Laboratory data

Measurements on CdS (at 3390 nm, r13) yield a Pockels coefficient of 3.5 pm/V. Measurements on LiNbO3 (at 633 nm, r22, 1 MHz to 1 THz) yield a Pockels coefficient of 3.4 pm/V. Measurements on LiTaO3 (at 3390 nm, trigonal 3m, r22, clamped) yield a Pockels coefficient of 0.3 pm/V. By experiment, one obtains for CdS (at 10600 nm, hexagonal (6mm), effective rc, unclamped) a Pockels coefficient of 5.5 pm/V. By experiment, one obtains for La2Ti2O7 a Pockels coefficient of 25 pm/V. By experiment, one obtains for GaAs (F-43m, zincblende, r41, unclamped, at 3.39 and 10.6 um) a Pockels coefficient of 1.6 pm/V. By experiment, one obtains for LiNbO3 (at 633 nm, r13, unclamped) a Pockels coefficient of 9.7 pm/V. By experiment, one obtains for ZnTe (F-43m, at 10600 nm, zincblende, r41) a Pockels coefficient of 4 pm/V. By experiment, one obtains for LiNbO3 (at 633 nm, r13, high frequency, clamped) a Pockels coefficient of 8.6 pm/V. Measurements on KH2PO4 yield a Pockels coefficient of 11 pm/V. Measurements on ZnS (at 400 nm, cubic -43m, r41) yield a Pockels coefficient of 1.1 pm/V. Measurements on KNbO3 (orthorhombic perovskite (mm2), r13) yield a Pockels coefficient of 28 pm/V. Measurements on ZnTe (F-43m, at 10600 nm, zincblende, r41, 298 K) yield a Pockels coefficient of 3.9 pm/V. By experiment, one obtains for LiNbO3 (rhombohedral, 3m, r13, clamped) a Pockels coefficient of 8.6 pm/V. Measurements on LiTaO3 (at 3390 nm, trigonal 3m, r33, clamped) yield a Pockels coefficient of 27 pm/V. Measurements on CdTe (infrared) yield a Pockels coefficient of 4.5 pm/V.